Experimental results

[experimental] LiF: electronic permittivity = 1.91
[experimental] ZnO (P63mc, wurtzite): electronic permittivity = 4
[experimental] NaBr (square of refractive index): electronic permittivity = 2.62
[experimental] BN (F-43m, zincblende, 300 K): electronic permittivity = 4.5